Reported measurements

## Bi0.26Tl0.74 (disordered)
Measured results
superconducting temperature: 4.4 K

## Nb3Bi (Pm-3n, A15, listed as high pressure and temperature)
Measured results
superconducting temperature: 3.05 K

## Ba8Si46 (clathrate)
Measured results
superconducting temperature: 8 K

## Y1.2Mo6S8 (R-3, Chevrel phase)
Measured results
superconducting temperature: 2.3 K

## Ga (α)
Measured results
superconducting temperature: 1.08 K

## Ta3Pb
Measured results
superconducting temperature: 16 K

## Pb0.6Tl0.4
Measured results
superconducting temperature: 6 K

## Ba0.625K0.375BiO3
Measured results
superconducting temperature: 30 K

## LaMo6S8 (R-3, Chevrel phase, rhombohedral)
Measured results
superconducting temperature: 7 K

## (Gd0.667Ce0.333)4(La0.334Ba0.333Sr0.333)4Cu6O18.8 (ceramic, 446 phase, tetragonal, magnetic onset, field cooled at 10 Oe)
Measured results
superconducting temperature: 38 K

## NbN0.66O0.10 (tetragonal NbN)
Measured results
superconducting temperature: 8.1 K

## Tl2CaBa2Cu2O8 (nominal oxygen content, optimum Tc)
Measured results
superconducting temperature: 119 K